Reported measurements

Researchers measured B4C (average of two sources, 298 K) and found that its Young's modulus is 445 GPa.
When Pd77.5Cu6Si16.5 (amorphous, metallic glass) is measured, the Young's modulus is 88 GPa.